In the laboratory, NaMo2P3O13 (ζ) shows a unit cell of a = 6.37 Å, b = 22.25 Å, c = 8.62 Å.
According to lab measurements, TaFe2 (P63/mmc, C14) has a unit cell of a = 4.82 Å, c = 7.87 Å.
According to lab measurements, PrNiO3 (R-3c, powder, rhombohedral perovskite, 773 K) has a unit cell of a = 5.46 Å, c = 13.11 Å.
In the laboratory, SrPtAs (P63/mmc, modified Ni2In type) shows a unit cell of a = 4.25 Å, c = 8.97 Å.
According to lab measurements, Pb2Cu2(SO4)(SeO3)(OH)4 (munakataite) has a unit cell of b = 5.67 Å.
In the laboratory, Fe (powder, bcc, carbonyl iron powder) shows a unit cell of a = 2.87 Å.
In the laboratory, (NH4)2SiF6 (Fm-3m, K2PtCl6 type (J1_1)) shows a unit cell of a = 8.37 Å.
In the laboratory, KCNO (tetragonal, KN3 type) shows a unit cell of a = 6.07 Å, c = 7.03 Å.
According to lab measurements, V0.5Ti0.49Ta0.01 (β, bcc) has a unit cell of a = 3.16 Å.
According to lab measurements, CeGa2 (hexagonal) has a unit cell of a = 4.31 Å, c = 4.32 Å.
In the laboratory, C10ReF6 (stage I graphite intercalation compound, c-axis repeat distance) shows a unit cell of c = 8.35 Å.
According to lab measurements, Ni2TaGa (Fm-3m, Cu2MnAl type) has a unit cell of a = 5.93 Å.
According to lab measurements, USnAu (P63/mmc, CaIn2 type) has a unit cell of a = 4.72 Å, c = 7.21 Å.
In the laboratory, HfTe2 (octahedral, metal-rich sample) shows a unit cell of a = 3.95 Å, c = 6.65 Å.
According to lab measurements, Ba2CoF6 (I422, Bi2NbO5F type) has a unit cell of a = 4.1 Å, c = 16.28 Å.
In the laboratory, CaFe3Si2O8(OH) (ilvaite, Pbnm setting) shows a unit cell of a = 8.8 Å, b = 13.07 Å, c = 5.86 Å.
According to lab measurements, CdThO3 (perovskite, pseudocubic cell) has a unit cell of a = 8.74 Å.
In the laboratory, WC (hexagonal) shows a unit cell of c = 2.83 Å.
According to lab measurements, Si3N4 (P63/m, powder, β) has a unit cell of c = 2.91 Å.
According to lab measurements, LiTl (cP2) has a unit cell of a = 3.43 Å.
According to lab measurements, Cs3CeF7 (cubic, (NH4)3ZrF7 type) has a unit cell of a = 9.95 Å.
In the laboratory, Bi2Se3 (R-3m, Bi2Te3 type) shows a unit cell of a = 4.15 Å, c = 28.65 Å.
In the laboratory, CaCO3(H2O) (P3121, monohydrocalcite, trigonal subcell; true supercell has a larger by sqrt(3), same c) shows a unit cell of a = 6.09 Å, c = 7.54 Å.
In the laboratory, CdSe (P63mc, wurtzite) shows a unit cell of a = 4.29 Å, c = 7.03 Å.